Measured properties

[experimental] MoSi2 (I4/mmm, at 400 nm, C11b, along c): refractive index = 2.991
[experimental] Al2(SO4)3(H2O)15 (at 589 nm, middle principal value): refractive index = 1.461